Experimental results

Experiment gives ErSCl (Pmmn, FeOCl type, mean of 4 distances; S and Cl sites assigned by structural analogy, for Er-S) a bond length of 2.7 Å. Experiments find that Ca2MnO4 (I41/acd, K2NiF4 type, shorter 4 of 6 bonds, for Mn-O) has a bond length of 1.86 Å. Experiment gives Cr5O12 (Pbcn, Cr(VI)-O(6) bond, for Cr-O) a bond length of 1.54 Å. Experiment gives PbSiO3 (mean Si-O distance in the silicate tetrahedra, for Si-O) a bond length of 1.628 Å. Experiments find that Mg2SiO4 (Pnma, forsterite, mean over M(2)O6 octahedron, for Mg-O) has a bond length of 2.135 Å. Experiments find that Fe2TiO5 (pseudobrookite, 2 longest of 6 bonds, for Ti-O) has a bond length of 2.08 Å. Experiments find that Se(SCN)2 (Pnma, orthorhombic, for Se-S) has a bond length of 2.21 Å. Experiments find that W (for W-W, along [111]) has a bond length of 2.7 Å. Experiments find that K1.24Lu3Nb6Cl15O6 (mean, apical (outer) Cl ligand, for Nb-Cl) has a bond length of 2.577 Å. Experiment gives Cr (for Cr-Cr) a bond length of 2.493 Å. Experiment gives Hf (α, for Hf-Hf) a bond length of 3.127 Å. Experiment gives BiMnO3 (C2, powder, monoclinic perovskite, shortest Bi-O bond, Bi1-O2, for Bi-O, 20 K) a bond length of 2.16 Å. Experiment gives La2Cu0.5Mn1.5O6 (Pnma, powder, orthorhombic perovskite, Mn(Cu)-O1, mixed Mn/Cu site, for Mn-O, 298 K) a bond length of 1.9608 Å. Experiments find that Li2ZnGe (P-3m1, low-temperature β, Li2ZnSi type, for Zn-Ge) has a bond length of 2.5 Å. Experiment gives YbF2 (Fm-3m, fluorite, for Yb-F) a bond length of 2.424 Å. Experiments find that CaH2 (distorted PbCl2 type, seven nearest H; two more at 285 pm, for Ca-H) has a bond length of 2.32 Å. Experiment gives LaCo2Si2 (I4/mmm, ThCr2Si2 type, for Si-Si) a bond length of 2.575 Å. Experiments find that Ne (cF4, for Ne-Ne, 4.2 K) has a bond length of 3.155 Å. Experiments find that Fe2SiO4 (fayalite (olivine), mean of six, M2 site, for Fe-O) has a bond length of 2.177 Å. Experiment gives Ar (fcc, solid, zero pressure, for Ar-Ar) a bond length of 3.75 Å. Experiments find that Ba3Si4Nb6O26 (P-62m, for Nb-O) has a bond length of 1.918 Å. Experiment gives SiS2 (SiS2 type (oI12), for Si-S) a bond length of 2.14 Å. Experiments find that CrSb2 (Pnnm, marcasite, four of the six metal-anion distances, for Cr-Sb) has a bond length of 2.69 Å. Experiment gives NbS2 (CdX2 type, for Nb-S) a bond length of 2.474 Å. Experiments find that La (hcp, for La-La, 293 K) has a bond length of 3.74 Å. Experiments find that CrCl2(H2O)4 (for Cr-O) has a bond length of 2.08 Å. Experiment gives CuGaO2 (R-3m, delafossite, for Cu-O) a bond length of 1.848 Å. Experiments find that EuCl2 (Pnma, PbCl2 type, shortest of nine Eu-Cl distances, for Eu-Cl) has a bond length of 2.916 Å. Experiment gives OsSi2 (Cmce, OsSi2 type, for Os-Si, 298 K) a bond length of 2.439 Å. Experiments find that S2NAsF6 (C2/m, monoclinic, corrected for thermal motion, riding model, for S-N, 293 K) has a bond length of 1.51 Å. Experiment gives NaNH4SeO4(H2O)2 (II, Se(II)-O5, for Se-O, 148 K) a bond length of 1.607 Å. Experiment gives Ca2P2O7 (P41, β, to bridging oxygen, first anion, metastable phase, for P-O, 298 K) a bond length of 1.64 Å.